Measured properties

## Mo (773 K)
Lab-measured results
thermal conductivity: 107 W/(m K)

## Zn (at 0 or 20 °C)
Lab-measured results
thermal conductivity: 113 W/(m K)

## ZrB2 (773 K)
Lab-measured results
thermal conductivity: 64 W/(m K)

## Cu (residual resistivity ratio 100, 200 K)
Lab-measured results
thermal conductivity: 407 W/(m K)

## Al2O3 (ceramic, 99.9% alumina, translucent, 3.99 g/cm3, 673 K)
Lab-measured results
thermal conductivity: 13.4 W/(m K)

## C (Fd-3m, diamond, synthetic, isotopically enriched, 0.5% 13C, 298 K)
Lab-measured results
thermal conductivity: 2600 W/(m K)

## Ni (wrought, 298 K)
Lab-measured results
thermal conductivity: 92 W/(m K)

## LiYF4 (along a, 152 K)
Lab-measured results
thermal conductivity: 12.4 W/(m K)

## Ga2O3 (β, along [010], 300 K)
Lab-measured results
thermal conductivity: 27 W/(m K)

## Si (polycrystal, polysilicon process film)
Lab-measured results
thermal conductivity: 30 W/(m K)

## Zr (hcp)
Lab-measured results
thermal conductivity: 22.6 W/(m K)

## UO2 (300 K)
Lab-measured results
thermal conductivity: 7.9 W/(m K)